Pb (load-corrected true hardness) | measured | Vickers hardness 5.1 kgf/mm²